The band gap of LaSi2 is 0 eV, as it is metallic. What is the band gap of SiZr3? It has none, as it is a metal.